compound	unit cell (experimental)
Ti2CS (P63/mmc, sample contains about 5% Fe)	c = 11.2 Å
FeSn(OH)6 (Pn-3m, natanite)	a = 7.69 Å
Ca2MgSi2O7 (akermanite, 298 K)	c = 5.01 Å
Ba2Fe0.75Ga0.25MoO6 (polycrystal, double perovskite)	a = 8.037 Å
RbMnCl3 (P63/mmc, powder, hexagonal, hexagonal BaTiO3 type)	a = 7.164 Å
Au61.2Sn24.3Ca14.5 (2/1 approximant, Tsai-type)	a = 24.37 Å
ZrSiO4 (metamict zircon, low zircon, heavily radiation-damaged)	a = 6.71 Å, c = 6.09 Å
KHF2 (I4/mcm, F5_2 type)	a = 5.68 Å, c = 6.82 Å
CuAu2Zn (CuAu2Zn type)	a = 8.938 Å, b = 2.892 Å, c = 4.548 Å
Dy (α′, oC4, below -187 C)	a = 3.595 Å, b = 6.184 Å, c = 5.678 Å
Tl2Se (film, SeTl2 type, tP30)	a = 8.54 Å, c = 12.7 Å
Na2SiO3(H2O)9 (orthorhombic)	a = 11.7 Å, b = 16.9 Å, c = 11.5 Å
PtO (tetragonal)	a = 3.046 Å, c = 5.351 Å
SrFe12O19 (P63/mmc, powder, M-type hexaferrite)	a = 5.881 Å, c = 23.035 Å
Fe (film, fcc, metastable, epitaxial on Cu (001), tetragonally strained, about 12 layers)	a = 3.61 Å, c = 3.54 Å
Dy2O2S (P-3m1, powder)	a = 3.802 Å, c = 6.556 Å
NiTe2 (P-3m1, CdI2 type (C6))	a = 3.86 Å, c = 5.29 Å
Te (A8, 298 K)	a = 4.456 Å, c = 5.927 Å
K2S3	a = 7.309 Å, b = 9.914 Å, c = 7.473 Å
Xe (solid, 88 K)	a = 6.25 Å
Fe2.85Mn0.08Al0.08BeSi2.97O9.10F1.18(OH)0.72 (febefsite)	a = 9.49 Å, b = 12.23 Å, c = 7.1 Å
Yb2Ni10B5 (298 K)	c = 9.408 Å
YH2.10 (β (cubic, fluorite-derived), 300 K)	a = 5.206 Å
PbO2 (P42/mnm, plattnerite)	a = 4.931 Å, c = 3.367 Å